Experimental results

Ba0.5Sr0.5TiO3 (film, perovskite, 3d3/2, perovskite-phase component, as-grown film, for Ba) by measurement -> core-level binding energy 794.2 eV
AlN (film, Al 2p, nitride component of partly oxidised sputtered film, for Al) by measurement -> core-level binding energy 74.7 eV
Co (2s1/2, for Co) by measurement -> core-level binding energy 926 eV
Bi2O3 (α, 4f5/2, main Bi3+ component of fitted peak, for Bi) by measurement -> core-level binding energy 163.7 eV